Laboratory data

Researchers measured ZrC (Fm-3m, rock salt (B1), for Zr-C) and found that its bond length is 2.349 Å.
When CsLuNb6Cl18 (mean within Nb6 cluster, for Nb-Nb) is measured, the bond length is 2.914 Å.
Researchers measured SbCl5(SeOCl2) (one of two inequivalent molecules, for Se-O) and found that its bond length is 1.71 Å.
When Mn3(OH)4AsO4 (flinkite, Mn2+ site, octahedral, shortest bond, for Mn-O) is measured, the bond length is 2.13 Å.
Researchers measured Na4Cr(CN)6(H2O)10 (P21/c, for Cr-C, 173 K) and found that its bond length is 2.053 Å.
Researchers measured MgSiO3 (orthopyroxene, mean over M1 octahedral site, for Mg-O) and found that its bond length is 2.07 Å.
When Y (P63/mmc, hcp, for Y-Y) is measured, the bond length is 3.54 Å.
Researchers measured Tl2Ba2CuO6 (I4/mmm, tetragonal Tl-2201, for Cu-O, 298 K) and found that its bond length is 1.933 Å.
When TiO2 (Pbca, brookite, Ti-O(IIa) bond, longest, for Ti-O, 298 K) is measured, the bond length is 2.052 Å.
Researchers measured MnO (Fm-3m, NaCl type, nearest cation-cation distance, for Mn-Mn) and found that its bond length is 3.14 Å.
When SrSO4 (celestite, mean over SO4 tetrahedron, for S-O) is measured, the bond length is 1.474 Å.
When Pd3S (Ama2, shortest, for Pd-S) is measured, the bond length is 2.28 Å.
When LiMnP (P4/nmm, LiMnP type, for Mn-P) is measured, the bond length is 2.5 Å.
Researchers measured MoOPO4 (P4/n, for P-O) and found that its bond length is 1.522 Å.
Researchers measured Ru(SO3H)2(NH3)4 (P21/c, trans isomer, for Ru-S) and found that its bond length is 2.276 Å.
Researchers measured CoSbS (Pmn21, marcasite type (costibite), two of three, for Co-Sb, 298 K) and found that its bond length is 2.502 Å.
Researchers measured Te4O9 (Te(VI) site, octahedral, longer of two distances, for Te-O) and found that its bond length is 1.948 Å.
When HgHPO4 (P-1, triclinic, for Hg-O) is measured, the bond length is 2.07 Å.
When K4C60 (I4/mmm, powder, body-centered tetragonal, closest K-C distance, merohedrally disordered model, for K-C, 300 K) is measured, the bond length is 3.33 Å.
Researchers measured Cr2S3 (α (hP20), for Cr-S) and found that its bond length is 2.42 Å.
Researchers measured CoTe2 (CdX2 type, for Co-Te) and found that its bond length is 2.565 Å.
Researchers measured SbSBr (Pnma, for Sb-Br) and found that its bond length is 2.937 Å.
Researchers measured IrSb2 (CoSb2 type, shorter of alternating metal-metal distances in chains, for Ir-Ir) and found that its bond length is 3.05 Å.
Researchers measured Se(SeCN)2 (Pnma, for Se-Se) and found that its bond length is 2.33 Å.
Researchers measured KReO4 (for Re-O, 298 K) and found that its bond length is 1.731 Å.
Researchers measured Mn3SnC (cubic, low temperature, magnetically ordered phase, for Mn-Mn) and found that its bond length is 2.824 Å.
Researchers measured UCoNiSi2 (I4/mmm, ThCr2Si2 type, for U-(Co,Ni)) and found that its bond length is 3.091 Å.
When MoO2 (distorted rutile, short metal-metal distance in pairs along rutile c axis, for Mo-Mo) is measured, the bond length is 2.5 Å.
When CuTe (Pmmn, vulcanite, for Cu-Cu) is measured, the bond length is 2.63 Å.
When AgCl (Fm-3m, NaCl structure, for Ag-Cl) is measured, the bond length is 2.772 Å.
Researchers measured U3Si (tetragonal, for U-U) and found that its bond length is 3.02 Å.
Researchers measured Al2ZnO4 (Fd-3m, spinel, for Zn-O) and found that its bond length is 1.96 Å.